When HoRh2 is measured, the Curie temperature is 17 K. Researchers measured CoAs0.1S1.9 (approximate) and found that its Curie temperature is 90 K. Researchers measured Fe2O3 (maghemite (γ), bulk, ferrimagnetic) and found that its Curie temperature is 860 K. Researchers measured Tb (ferromagnetic to antiferromagnetic) and found that its Curie temperature is 218 K. When La0.67Ba0.33Mn0.95Sn0.05O3 is measured, the Curie temperature is 340 K. Researchers measured Ho (helix to distorted spiral with ferromagnetic c-axis component) and found that its Curie temperature is 20 K. Researchers measured Tb5Si2Ge2 (monoclinic Gd5Si2Ge2 type at room temperature) and found that its Curie temperature is 100.1 K. Researchers measured Ho (antiferromagnetic to ferromagnetic transition, zero pressure) and found that its Curie temperature is 20 K. Researchers measured DyCo0.6Ni0.4 (approximate, ferromagnetic-like transition) and found that its Curie temperature is 50 K. When Ho (hcp) is measured, the Curie temperature is 20 K. When SmRh2 (approximate) is measured, the Curie temperature is 20 K. When Er0.9Dy0.1 (transition to conical ferromagnetic structure) is measured, the Curie temperature is 31 K.